CaMgSi2O6 (C2/c, diopside, mean over six M1-O distances, natural near-ideal crystal, for Mg-O) | experimental | bond length 2.077 Å
NaCa2Si3O8(OH) (pectolite, average over silicate tetrahedra, refined structure, for Si-O) | experimental | bond length 1.63 Å
RhS2 (pyrite, for Rh-S) | experimental | bond length 2.33 Å
NaYSiO4 (Pna21, orthorhombic, Pbn21, average over 6-coordinate Y site, for Y-O) | experimental | bond length 2.26 Å
CaCuP2O7 (P21/c, for P-O) | experimental | bond length 1.5 Å
PuOCl (P4/nmm, PbFCl type, set of four equal M-Cl bonds, for Pu-Cl) | experimental | bond length 3.11 Å
AlN (P63mc, wurtzite, longer of two bond lengths, for Al-N) | experimental | bond length 1.917 Å
CeOCl (P4/nmm, PbFCl type, for Ce-O) | experimental | bond length 2.375 Å
MgSiO3 (enstatite, mean over M(1) octahedron, for Mg-O) | experimental | bond length 2.07 Å
Na (Im-3m, bcc, for Na-Na, 293 K) | experimental | bond length 3.715 Å
FeVO4 (Cmcm, CrVO4-type (FeVO4-II), for Fe-O) | experimental | bond length 2.006 Å
Ca2NaHSi3O9 (mean over SiO4 tetrahedra, for Si-O) | experimental | bond length 1.63 Å
InAs (amorphous, homopolar bonds, formed by ion implantation, for As-As) | experimental | bond length 2.45 Å
LaCuO3 (rhombohedral perovskite, for Cu-O) | experimental | bond length 1.94 Å
MoOCl4(HCl) (P21/c, for Mo-O) | experimental | bond length 1.64 Å
Fe2SiO4 (Fd-3m, spinel, tetrahedral site, for Si-O) | experimental | bond length 1.653 Å